Laboratory data

compound & method & Poisson's ratio \\
\hline
CsCl (Pm-3m, polycrystal, CsCl structure, Voigt-Reuss-Hill average of single-crystal constants, 298 K) & experiment & 0.27 \\
Cu (Fm-3m, fcc) & experiment & 0.32 \\